composition	standard entropy (measured) [J/(mol K)]
Ti (hcp, 298 K)	30.6